Measured properties

Experiment gives Bi12GeO20 (along [111]) a longitudinal speed of sound of 3340 m/s.
Experiment gives LiNbO3 (R3c, Z-cut, longitudinal mode, along c) a longitudinal speed of sound of 7320 m/s.
Experiments find that Al2O3 (along c) has a longitudinal speed of sound of 11000 m/s.
Experiments find that Li2SO4(H2O) (Y-cut, thickness extensional mode, along b) has a longitudinal speed of sound of 5470 m/s.
Experiments find that Na2CoGeO4 (orthorhombic, along [110]) has a longitudinal speed of sound of 5690 m/s.
Experiments find that Cu (approximate representative value) has a longitudinal speed of sound of 4600 m/s.
Experiments find that CaMgSi2O6 (diopside, isotropic Voigt-Reuss-Hill average from single-crystal elastic constants) has a longitudinal speed of sound of 7700 m/s.
Experiment gives SiC a longitudinal speed of sound of 11400 m/s.
Experiments find that Zn4Si2O7(OH)2(H2O) (hemimorphite, near a-c plane; along = direction cosines, along [-0.346,0.027,-0.938], 298 K) has a longitudinal speed of sound of 5840 m/s.
Experiments find that Ge (low frequency) has a longitudinal speed of sound of 5400 m/s.
Experiment gives K0.8Na0.2NbO3 (orthorhombic, poled along [001]C, multidomain, gives c11E, along [100], 298 K) a longitudinal speed of sound of 7860 m/s.
Experiment gives Zn4Si2O7(OH)2(H2O) (hemimorphite, near b-c plane; along = direction cosines, along [0.007,-0.965,0.261], 298 K) a longitudinal speed of sound of 6308 m/s.
Experiment gives AlN (P63mc, film, wurtzite) a longitudinal speed of sound of 11000 m/s.
Experiments find that TeO2 (P41212, paratellurite, along [001]) has a longitudinal speed of sound of 4310 m/s.